CaCl2(H2O)6 (incongruent, to dihydrate) by measurement -> melting point 29.4 °C
UAl3 (incongruent) by measurement -> melting point 1350 °C
Ca2B2O5 (P21/c) by measurement -> melting point 1312 °C
KTiCl3 by measurement -> melting point 762 °C